| Material | $E_g$ (eV) |
|---|---|
| URu₂Al₁₀ | 0 |
| Al₂Te₃ | 2.5 |